Laboratory data

Experiment gives Fe2Te3O9 (for Fe, 4.2 K) a quadrupole splitting of 0.128 mm/s. Experiments find that Gd2(SO4)3(H2O)8 (nuclear ground state splitting, 86.5 keV line, for Gd, 4.2 K) has a quadrupole splitting of 1.88 mm/s. Experiment gives AuCN (liquid helium temperature, for Au) a quadrupole splitting of 8 mm/s. Experiment gives FeNb0.5W0.5O4 (intermediate-valence Fe doublet, for Fe, 77 K) a quadrupole splitting of 2.09 mm/s. Experiments find that FeCl2(H2O)4 (low temperature, for Fe) has a quadrupole splitting of 3.1 mm/s. Experiment gives Fe2(PO4)O (α, Fe(II) site, for Fe, 30 K) a quadrupole splitting of 2.706 mm/s. Experiment gives FeSi (component of multiphase Ni0.50Fe0.50Si2 sample, for Fe, 298 K) a quadrupole splitting of 0.52 mm/s. Experiments find that FeOOH (β, paramagnetic state; non-stoichiometric, contains halide and water, for Fe) has a quadrupole splitting of 0.7 mm/s. Experiments find that SrFe12O19 (P63/mmc, powder, magnetoplumbite, 4f2 site, for Fe, 298 K) has a quadrupole splitting of 0.07 mm/s. Experiments find that SrFe6Cr6O19 (12k site, paramagnetic, for Fe, 489 K) has a quadrupole splitting of 0.77 mm/s. Experiments find that Na2Fe(CN)5(H2O) (for Fe, 298 K) has a quadrupole splitting of 1.82 mm/s. Experiments find that FeOOH (γ, for Fe, 77 K) has a quadrupole splitting of 0.55 mm/s. Experiments find that H3Fe(CN)6 (for Fe, 80 K) has a quadrupole splitting of 1.61 mm/s. Experiments find that Ca0.6Fe1.4Si2O6 (pyroxene, Fe2+ at M1, 2Fe1Ca neighbours, synthetic, for Fe, 298 K) has a quadrupole splitting of 2.729 mm/s. Experiments find that TeI4 (for Te, 80 K) has a quadrupole splitting of 6 mm/s. Experiments find that Fe2O3 (hematite, magnetically split sextet, printed negative, for Fe, 300 K) has a quadrupole splitting of 0.22 mm/s. Experiments find that Nd2Fe11.96Si2.04B (16k1 site, for Fe, 85 K) has a quadrupole splitting of 0.333 mm/s. Experiment gives FeTiO3 (R-3, ilmenite, Fe2+, for Fe, 298 K) a quadrupole splitting of 0.71 mm/s. Experiments find that (Mg0.93Fe0.07)3Si2O5(OH)4 (chrysotile, octahedral Fe3+, 29% of area, for Fe, 298 K) has a quadrupole splitting of 1.08 mm/s. Experiments find that FeOOH (α, goethite, magnetically split spectrum, for Fe) has a quadrupole splitting of 0.53 mm/s. Experiments find that K2IrF6 (polycrystal, 73 keV line of 193Ir, for Ir, 4.2 K) has a quadrupole splitting of 0.55 mm/s. Experiment gives NpPd2Ge2 (I4/mmm, powder, ThCr2Si2 type, magnetically ordered state, printed with negative sign, for Np) a quadrupole splitting of 7.85 mm/s. Experiment gives CaLaBaCu2.97Fe0.03O7 (P4/mmm, doublet A, Fe at Cu(1) chain site, fourfold oxygen coordination, for Fe, 298 K) a quadrupole splitting of 1.7 mm/s. Experiments find that Na2Mg3Fe2Si8O22(OH)2 (magnesioriebeckite, Fe3+ at M2 site, natural sample, unheated, for Fe, 298 K) has a quadrupole splitting of 0.45 mm/s. Experiment gives Fe7S8 (monoclinic pyrrhotite, six-peak spectrum 4, for Fe, 77 K) a quadrupole splitting of 0.32 mm/s. Experiment gives Gd2Fe14B (4f site, for Gd, 4.2 K) a quadrupole splitting of 3.6 mm/s. Experiments find that EuMnO3 (for Eu, 294.8 K) has a quadrupole splitting of 5.59 mm/s. Experiment gives Fe3(SO4)4(H2O)14 (roemerite, ferric site, 27% of Fe, for Fe) a quadrupole splitting of 0.25 mm/s. Experiments find that Mg1.34Fe0.66SiO4 (Pnma, olivine, Fe2+ at M2 site; lunar olivine, for Fe, 542 K) has a quadrupole splitting of 2.26 mm/s. Experiments find that Fe3O4 (Fd-3m, magnetite, 461 kOe sextet, stoichiometric, for Fe, 298 K) has a quadrupole splitting of 0.1 mm/s. Experiment gives Fe3(PO4)2(OH)3(H2O)5 (ferristrunzite, Fe3+, Fe(1) site, for Fe, 298 K) a quadrupole splitting of 0.89 mm/s. Experiments find that Y2Fe14B (16k2 site, for Fe, 298 K) has a quadrupole splitting of 0.08 mm/s.